Values from experiment

| composition | unit cell, experimental |
|---|---|
| LiMn2O4 (Fd-3m, cubic spinel) | a = 8.239 Å |
| CdPd(CN)6 (cubic Prussian blue analog) | a = 10.91 Å |
| SmRu2 (P63/mmc, MgZn2 type (C14)) | a = 5.298 Å, c = 8.939 Å |
| Pr3Ni2Ga2 (La3Ni2Ga2 type) | a = 5.654 Å, b = 8.11 Å |
| CaAl4O7 (grossite) | a = 12.94 Å, b = 8.91 Å, c = 5.446 Å |
| K0.5(VO)(PO4)(H2O)1.5 | a = 6.282 Å, b = 6.285 Å, c = 6.679 Å |
| Na7Am6F31 (R-3, powder, rhombohedral, hexagonal axes) | a = 14.48 Å, c = 9.665 Å |
| Cs (Im-3m, bcc, 78 K) | a = 6.067 Å |